Values from experiment

| formula | saturation moment per atom [μB], measured |
|---|---|
| (LiFe5O8)0.75(CdFe2O4)0.25 (spinel, 0 K) | 0.49 |
| FeCo (293 K) | 2.4 |
| LaCo5 (P6/mmm, CaCu5 type) | 1.2 |
| Co2VAl (L2_1/B2, partial B2 disorder) | 0.41 |
| TbCo3FeB | 0.68 |
| Rh0.4Co1.6MnSn (Fm-3m, L2_1 Heusler) | 1.2 |
| Cu2MnIn (Heusler) | 1 |
| Mn2Ge0.125Sn0.875O4 (Fd-3m, spinel, mean Mn valence 2.10) | 0.057 |
| NiFe2O4 (quenched from 1350 C, extrapolated to 0 K) | 0.33 |
| Co (film, bcc, 100 Å film on GaAs(001), average including interdiffused interface, 300 K) | 1.4 |
| ErCo0.15Al1.85 (Fd-3m, C15) | 2.8 |
| PrCuSi (P6/mmm, AlB2 type) | 0.67 |
| Co0.894Cr0.106 (extrapolated to 0 K from magnetisation) | 1.1 |
| Fe3NiN (fcc) | 1.4 |
| SmNi4B | 0.025 |
| CoFe2O4 (spinel) | 0.53 |
| MnFe2O4 (Fd-3m, spinel, 4.2 K) | 0.66 |
| Ni0.9232Sn0.0768 (quenched alloy, extrapolated to 0 K, 0 K) | 0.35 |
| Fe2NiAl (Fm-3m, L2_1) | 1.1 |
| Fe2.19N (ε) | 0.36 |
| FePt (P4/mmm, L1_0, approximate value) | 1.7 |
| Ni3Mn | 1 |
| SrRuO3 (Pnma, perovskite) | 0.32 |
| Ni (saturation moment at 0 K, 0 K) | 0.6 |
| Fe (extrapolated to 0 K, 0 K) | 2.2 |
| TbAl1.79Ni0.21 (4.2 K) | 2.4 |
| Co (bulk) | 1.7 |
| Ni49.9Mn24.6Ga20.4Co5.1 (martensite, at 9 T, 10 K) | 0.56 |
| Fe (α) | 2.2 |
| La2CoMnO6 (film, on SrTiO3, grown in 200 mTorr O2, 10 K) | 0.57 |
| Eu0.96Fe4Sb12 (filled skutterudite, printed per Eu) | 0.29 |
| Tm2Co7B3 (at 7 T, 2 K) | 0.44 |